composition	band gap (experimental) [eV]
CuInSe2 (chalcopyrite)	1.1
Bi2Te3 (rhombohedral, indirect, 298 K)	0.1
CdTe (direct, 77 K)	1.6
ZnSe (F-43m, zincblende, Cr2+-doped laser material, 300 K)	2.8
CuCl (direct)	3.4
CuGaSe2 (direct, 300 K)	1.7
Si (amorphous, hydrogenated a-Si:H, 298 K)	1.8
AlSb (low temperature)	1.7
SiC (6H, indirect, exciton gap (exciton binding energy not added), 4.2 K)	3.0
Ga2O3 (R-3c, film, α, corundum, approximate value)	5.3
Si (298 K)	1.1
ZnSnAs2 (chalcopyrite, direct, lowest interband transition A)	0.7
Mg2Ge (thermal gap from log conductivity vs 1/T, electrical conductivity vs temperature)	0.6
Ga0.5In0.5P (film, grown at 650 C, partially ordered)	1.8
Ag3AsS3 (proustite, indirect, E perpendicular to c, optical absorption edge, in the basal plane, 300 K)	2.0
ZrO2 (approximate)	5.5
GaAs0.825Sb0.175 (E0 transition; flash-evaporated films and bulk samples, optical measurement, 298 K)	1.1
CuInSnSe4	0.7
Bi2O3 (powder, α)	2.8
Si (Fd-3m, diamond, intrinsic, 300 K)	1.1
TiO2 (I41/amd, anatase, bulk value)	3.2
AgSbS2	1.7
AlN (P63mc, wurtzite, direct, 300 K)	6.1
PbBi2Nb2O9 (Aurivillius, undoped, single-phase)	2.9
CuInSe2 (direct, 300 K)	1.0
CdSe (thermal band gap, 300 K)	1.7
SnS2 (n-type, grown by chlorine vapor transport)	2.2
Ag2S (α, monoclinic, approximate value, 298 K)	1.0
SiC (2H)	3.3
CoSb3 (Im-3, skutterudite)	0.2
CdTe (direct)	1.6
GaAs (direct, from emission photon energy)	1.4